Measured properties

In the laboratory, Al2O3 (2000 K) shows a thermal conductivity of 0.061 W/(cm K).